In the laboratory, BaCO3 (witherite, 298 K) shows a standard entropy of 112.13 J/(mol K).
According to lab measurements, CaSO4 (anhydrite, 298 K) has a standard entropy of 105.2 J/(mol K).